{"formula": "SiO2 (amorphous, film)", "source": "lab-measured", "linear thermal expansion coefficient [10⁻⁶/K]": 0.68}
{"formula": "Cu (commercial-purity copper)", "source": "lab-measured", "linear thermal expansion coefficient [10⁻⁶/K]": 17}
{"formula": "SiC (ceramic, Be impurity, 293 to 673 K)", "source": "lab-measured", "linear thermal expansion coefficient [10⁻⁶/K]": 3.7}
{"formula": "CuAlO2 (R-3m, delafossite, along c)", "source": "lab-measured", "linear thermal expansion coefficient [10⁻⁶/K]": 4.1}
{"formula": "MnAl2O4 (spinel, mean value)", "source": "lab-measured", "linear thermal expansion coefficient [10⁻⁶/K]": 7.9}
{"formula": "Pt (1500 K)", "source": "lab-measured", "linear thermal expansion coefficient [10⁻⁶/K]": 13}
{"formula": "AlN (ceramic, hot-pressed, 298 to 1273 K)", "source": "lab-measured", "linear thermal expansion coefficient [10⁻⁶/K]": 5.6}
{"formula": "UO2 (293 K)", "source": "lab-measured", "linear thermal expansion coefficient [10⁻⁶/K]": 9.4}
{"formula": "UN (298 to 773 K)", "source": "lab-measured", "linear thermal expansion coefficient [10⁻⁶/K]": 8}
{"formula": "La2Mg3(NO3)12(H2O)24 (trigonal, in the basal plane, 300 K)", "source": "lab-measured", "linear thermal expansion coefficient [10⁻⁶/K]": 15}
{"formula": "Mg(OH)2 (brucite, along c, 273 to 373 K)", "source": "lab-measured", "linear thermal expansion coefficient [10⁻⁶/K]": 45}
{"formula": "LiAlSiO4 (β, along a, 298 to 1273 K)", "source": "lab-measured", "linear thermal expansion coefficient [10⁻⁶/K]": 7.8}
{"formula": "Zn (polycrystal, hot rolled, with grain, 298 K)", "source": "lab-measured", "linear thermal expansion coefficient [10⁻⁶/K]": 32}
{"formula": "TiO2 (P42/mnm, rutile, along a)", "source": "lab-measured", "linear thermal expansion coefficient [10⁻⁶/K]": 7.1}
{"formula": "Be3Al2Si6O18 (beryl (emerald), along c, 273 to 358 K)", "source": "lab-measured", "linear thermal expansion coefficient [10⁻⁶/K]": -1.4}
{"formula": "Ga (orthorhombic, mean value)", "source": "lab-measured", "linear thermal expansion coefficient [10⁻⁶/K]": 18}